[lab-measured] LiPb2(PO3)5: monoclinic angle β = 91.01 °
[lab-measured] Pb2Cu(AsO4)(CrO4)(OH) (fornacite): monoclinic angle β = 109.5 °